Bandgap
- Sr2ZnSn2OS6: 3.52 eV
- K2Hg3Sn2S8: 2.4 eV